Measured properties

By experiment, one obtains for HfO2 (ceramic) a thermal conductivity of 1.73 W/(m K). By experiment, one obtains for Tb (along c, 80 K) a thermal conductivity of 19 W/(m K). By experiment, one obtains for Ca0.995Yb0.005F2.005 (Fm-3m, fluorite, CaF2 doped with 0.5% Yb3+) a thermal conductivity of 8.4 W/(m K). Measurements on TiO2 (approximate value, 373 K) yield a thermal conductivity of 6.5 W/(m K). By experiment, one obtains for Fe (average value) a thermal conductivity of 75 W/(m K). Measurements on Cr3C2 (zero porosity, 293 K) yield a thermal conductivity of 19.2 W/(m K). Measurements on Cu26Ta2Sn5.5S32 (P-43n, colusite, total, p-type, 670 K) yield a thermal conductivity of 0.5 W/(m K). Measurements on Pb (373 K) yield a thermal conductivity of 33 W/(m K). By experiment, one obtains for Cd (573 K) a thermal conductivity of 87.807 W/(m K). By experiment, one obtains for Al2O3 (α, 300 K) a thermal conductivity of 36 W/(m K). Measurements on Ca5(PO4)3F (ceramic) yield a thermal conductivity of 2.1 W/(m K). Measurements on Fe (673 K) yield a thermal conductivity of 50 W/(m K).